{"formula": "Sb2S3 (orthorhombic, 298 K)", "source": "measured", "density [kg/m³]": 4640}